Experimental results

## SiO2 (at 589.3 nm, quartz, relative to air, along c, 298 K)
Experimental results
refractive index: 1.6

## K0.905Na0.071Ca0.024Al1.024Si2.976O8 (at 589 nm, orthoclase, greatest principal value)
Experimental results
refractive index: 1.5

## NH4Fe(SO4)2(H2O)12 (at 486.1 nm, alum)
Experimental results
refractive index: 1.5

## CaI2
Experimental results
refractive index: 1.8